formula, source, bond length [Å]
"Pu (ε, for Pu-Pu)", measured, 3.1
"(NH4)2TeO2(OH)4 (Te-O, oxygen without H, for Te-O)", measured, 1.9
"MnO (Fm-3m, manganosite, for Mn-O)", measured, 2.2
"YBa2Cu3O6.66 (Pmmm, powder, orthorhombic, Cu2-O3 in-plane bond, for Cu-O, 296 K)", measured, 2
"YBa2Cu4O8 (Cmmm, Y-124, Cu2-O1 site pair, for Cu-O)", measured, 2.3
"LaMnO3 (Pnma, orthorhombic perovskite, Mn-O(II), short bond of distorted octahedron, for Mn-O, 4.2 K)", measured, 1.9
"NdBa2Cu3O6.85 (Pmmm, orthorhombic, Nd-O(3), for Nd-O)", measured, 2.5
"InOCl (Pmmn, FeOCl type, for In-Cl)", measured, 2.5
As (for As-As), measured, 2.5
"NbS2Cl2 (monoclinic, shorter pair of bonds, for Nb-Cl)", measured, 2.6
"LiAlSi2O6 (spodumene (clinopyroxene), mean of 4 bonds, T site, for Si-O)", measured, 1.6
"Ca2CuO3 (within the CuO2 dumbbells, for Cu-O)", measured, 2
"SiO2 (Fd-3, dodecasil-3C, average, apparent distance with disordered oxygen, for Si-O)", measured, 1.6
"KNiF3 (Pm-3m, cubic perovskite, for Ni-F)", measured, 2
"Ba1.14Mo8O16 (Mo1-O2' capping, regular cluster, for Mo-O)", measured, 2.1
"Rb2PbO3 (Pnma, shortest of several Rb-O distances, for Rb-O)", measured, 2.9
"Ti (shorter of two sets, 6 neighbours, for Ti-Ti)", measured, 2.9
"SnF2 (β, for Sn-F)", measured, 1.9
(NH4)2CuCl4(H2O)2 (for Cu-O), measured, 2
"SnPb2O4 (Pbam, powder, for Pb-O)", measured, 2.2
"RbCl (Fm-3m, rocksalt, for Rb-Cl, 293 K)", measured, 3.3
"KV(SO4)2 (R-3, for K-O, 143 K)", measured, 2.9
"K2UO4 (I4/mmm, tetragonal, shorter uranyl bond (2x), for U-O)", measured, 1.9
SiSe2 (for Si-Se), measured, 2.3